Experimental results

In the laboratory, MgAl2O4 (Fd-3m, ceramic, spinel, transparent ceramic, 1.5 um grains, 0.1 wt% CaO sintering aid) shows a hardness of 13 GPa.
According to lab measurements, Si (uncoated optical substrate) has a hardness of 12 GPa.
According to lab measurements, Mo2C (hexagonal, 298 K) has a hardness of 18 GPa.
According to lab measurements, Cr3C2 (orthorhombic, 298 K) has a hardness of 13 GPa.